| compound | diffusion prefactor D0 [cm²/s], lab-measured |
|---|---|
| Ti (β, for U, 1188 to 1473 K) | 0.00051 |
| Si (intrinsic Si, singly positive vacancy component, for Ga) | 28.5 |
| Ti (polycrystal, β, high-energy term of two-exponential fit, for Ta, 1187 to 1873 K) | 13 |
| Pt (chemical diffusion, 0-13.9 at% Cu, for Cu, 1313 to 1673 K) | 0.049 |
| C (diamond, 4He, carbonado, lower-temperature segment, for He, 923 to 1823 K) | 6.3e-14 |
| V0.99Zr0.01 (polycrystal, for V, 1578 to 1888 K) | 72 |
| Na (polycrystal, for Sn, 316 to 363 K) | 0.54 |
| Pd (for H) | 0.0054 |
| Ag0.502Mg0.498 (Pm-3m, B2, for Ag, 773 to 973 K) | 0.28 |
| Cr0.51Fe0.49 (polycrystal, for Fe, 1313 to 1673 K) | 249 |
| Sn (for Hg, along c) | 7.5 |
| Al0.97Ag0.03 (chemical interdiffusion coefficient, for Ag, 773 to 868 K) | 1.5 |
| Al0.833Zn0.167 (for Zn, 633 to 798 K) | 0.1 |
| Fe (Fm-3m, fcc, above 1183 K, for Fe) | 0.89 |
| Si (intrinsic diffusion coefficient, for B) | 3.17 |
| Fe0.9165Si0.0835 (chemical diffusion, for Si, 1173 to 1373 K) | 1.82 |
| Ti (β, bcc, low-temperature branch of curved Arrhenius plot, for Ti) | 0.00036 |
| InSb (for Se) | 1.6 |
| Mo0.02U0.98 (γ, chemical interdiffusion, for Mo) | 2.2 |
| W (bcc, for W) | 1.9 |
| Cd (hcp, for Cd, along c, 420 to 587 K) | 0.12 |
| Cu0.96Al0.04 (for Al, 973 to 1173 K) | 0.0175 |
| U (for H) | 0.019 |
| Ag3Sn (polycrystal, for Sn, 473 to 673 K) | 0.000401 |